Measured properties

V2O5 (film, at 600 nm, sol-gel, sol with added acetone, dense film without Pluronic) was studied experimentally, and its refractive index equals 2.24.

As measured, CuCl (at 632.8 nm) is found to have a refractive index of 1.9613.

CaFeSiO4 (at 589 nm, olivine, greatest principal value) was studied experimentally, and its refractive index equals 1.743.

As measured, MgO (film, at 550 nm, crystalline film, substrate 50 C) is found to have a refractive index of 1.7.

As measured, Ce(SO4)2(H2O)8 (at 589 nm, least principal value) is found to have a refractive index of 1.561.

As measured, KNO3 (middle principal value) is found to have a refractive index of 1.4988.

GaAs0.375P0.625 (polycrystal, at 620 nm, Se- or Te-doped, n~1e18 cm-3, 87 K) was studied experimentally, and its refractive index equals 3.47.

As measured, K2Mg(SO4)2(H2O)6 (at 656 nm, greatest principal value) is found to have a refractive index of 1.4743.

As measured, Ca(UO2)2(AsO4)2(H2O)8 (at 589 nm, uranospinite, natural, biaxial 2V 46 deg, water content variable, least principal value) is found to have a refractive index of 1.56.

As measured, Er2(SO4)3(H2O)8 (at 589 nm, greatest principal value) is found to have a refractive index of 1.556.

As measured, Ca2Fe5Si8O22(OH)2 (C2/m, at 589 nm, ferroactinolite, middle principal value) is found to have a refractive index of 1.689.

As measured, GaAs (at 275.4 nm, intrinsic, 298 K) is found to have a refractive index of 3.913.

Rb2Cu(SO4)2(H2O)6 (at 589 nm, greatest principal value) was studied experimentally, and its refractive index equals 1.5032.

BaF2 (at 2000 nm, cubic, 298 K) was studied experimentally, and its refractive index equals 1.4647.

Hg(CN)2 (at 589 nm, 298 K) was studied experimentally, and its refractive index equals 1.645.

SiO2 (at 589 nm, quartz, single tabulated index) was studied experimentally, and its refractive index equals 1.544.